Measured properties

formula, source, Young's modulus [GPa]
"Al (99.6% pure, annealed, 293 K)", measured, 72.57
Bi6Cu2Se3.8Cl0.2O6 (polycrystal), measured, 52.6